Experimental results

composition	unit cell (experimental)
NiS (R3m, millerite, natural crystal, about 1.6% Fe and 0.4% Co on Ni site)	a = 9.607 Å, c = 3.143 Å
PdSe2Cl6	a = 9.09 Å, b = 6.61 Å, c = 8.21 Å
BaCN2 (orthorhombic, Pn21a or Pnma)	a = 8.596 Å, b = 10.188 Å, c = 12.971 Å
PdF2 (cubic, distorted fluorite type)	a = 5.32 Å
P (black, orthorhombic, 298 K)	a = 3.32 Å, b = 10.52 Å, c = 4.39 Å
SbSBr (orthorhombic, paraelectric)	a = 8.212 Å, b = 9.72 Å, c = 3.963 Å
K7.2Nd3.6(SO4)9 (powder, monoclinic, unique axis c)	a = 13.514 Å, b = 18.358 Å, c = 13.47 Å
Fe (Im-3m, β, bcc, high-temperature phase)	a = 2.906 Å